Measured properties

formula, source, thermal conductivity [W/(m K)]
"Fe3O4 (Fd-3m, magnetite, 295 K)", experimental, 4.98
"Y3Al5O12 (undoped, 298 K)", experimental, 11
UO2 (298 K), experimental, 8.68
"Pd (highest-purity specimen, 500 K)", experimental, 80